Reported measurements

Experiments find that GdMn2Si2 (Mn sublattice; ferromagnetic at low temperature) has a Néel temperature of 453 K.
Experiment gives Nd (listed as special) a Néel temperature of 19 K.
Experiments find that RbNiBr3 (TN2, lower of two successive magnetic transitions) has a Néel temperature of 21.47 K.
Experiment gives Er (P63/mmc, hcp, to sinusoidal state) a Néel temperature of 80 K.
Experiments find that FeOOH (goethite (α), approximate) has a Néel temperature of 400 K.
Experiment gives Tb (bulk, antiferromagnetic only between 220 and 228 K) a Néel temperature of 228 K.
Experiment gives U(Co0.75Cu0.25)2Ge2 (I4/mmm, ThCr2Si2 type) a Néel temperature of 130 K.
Experiments find that MnS2 (Pa-3) has a Néel temperature of 48 K.
Experiment gives Sr0.85Pr0.15MnO3 a Néel temperature of 260 K.
Experiment gives MnSeO4 a Néel temperature of 28 K.
Experiments find that Co2GeO4 (Fd-3m, spinel) has a Néel temperature of 20 K.
Experiments find that FeO(OH) (lepidocrocite (γ)) has a Néel temperature of 70 K.
Experiments find that URu2Si2 (approximate, spin density wave transition) has a Néel temperature of 17 K.
Experiment gives LaMnO3 a Néel temperature of 141 K.
Experiment gives FeO (Fm-3m, NaCl type) a Néel temperature of 198 K.
Experiment gives MnF3 a Néel temperature of 47 K.